[experimental] SrF2 (printed as work function, Fermi energy plus half the gap): ionisation energy = 11 eV
[experimental] SnO2: ionisation energy = 8.6 eV
[experimental] ZnS: ionisation energy = 7.5 eV
[experimental] BaTe (cubic, 298 K): ionisation energy = 4.8 eV
[experimental] MgO: ionisation energy = 9.1 eV
[experimental] ZnS: ionisation energy = 6.8 eV
[experimental] KBr: ionisation energy = 8.4 eV
[experimental] TiO2 (I41/amd, film, anatase, nanocrystalline coating, surface not cleaned in vacuum): ionisation energy = 7.4 eV
[experimental] CuSbS2 (surface cleaned in vacuo, thermally treated): ionisation energy = 5 eV
[experimental] CdTe: ionisation energy = 5.8 eV
[experimental] KCl: ionisation energy = 8.7 eV
[experimental] Bi2Te3: ionisation energy = 5.3 eV
[experimental] NiO (film, approximate, thin NiO layer on Ni): ionisation energy = 5.6 eV
[experimental] CaF2 (printed as work function, Fermi energy plus half the gap): ionisation energy = 12 eV
[experimental] Te: ionisation energy = 4.9 eV
[experimental] HgTe: ionisation energy = 5.5 eV
[experimental] Si ((111) face, cleaved surface): ionisation energy = 5.2 eV
[experimental] ZnO (approximate): ionisation energy = 8 eV